compound	unit cell (lab-measured)
NaEuSe2 (R-3m, NaFeO2 type)	a = 4.211 Å, c = 20.88 Å
UIrGa (P-62m, Fe2P type, along c)	c = 3.944 Å
Fe3SnC (perovskite type)	a = 3.85 Å
OsPS (arsenopyrite type, 298 K)	b = 5.78 Å
Cs2Ga(H2PO4)(HPO4)2(H3PO4)(H2O)0.5 (tetragonal)	a = 20.168 Å, c = 18.287 Å
KCeSiS4 (monoclinic)	a = 6.492 Å, b = 6.562 Å, c = 8.64 Å
AgDySe2 (orthorhombic, AgErSe2 type)	a = 4.2 Å, b = 6.92 Å, c = 13.74 Å
ZnO (P63mc, wurtzite)	a = 3.24 Å, c = 5.2 Å
PbHfS3 (orthorhombic)	a = 8.995 Å
Hg4SiS6 (monoclinic)	b = 7.103 Å
Sr3Ir2O7 (I4/mmm, tetragonal, Ruddlesden-Popper n = 2)	a = 3.896 Å, c = 20.879 Å
Pr0.75Na0.2Ag0.05Mn0.98Cr0.02O3 (powder, orthorhombic perovskite, 298 K)	b = 7.749 Å, c = 5.467 Å
PbIn0.5Nb0.5O3 (perovskite, 298 K)	a = 4.11 Å
Co2GeO4 (Fd-3m, spinel)	a = 8.322 Å
Co (Fm-3m, β (fcc), 690 K)	a = 3.56 Å
La0.667Ca0.333Mn0.9Fe0.1O3 (powder, orthorhombic perovskite)	a = 5.461 Å, b = 7.707 Å, c = 5.467 Å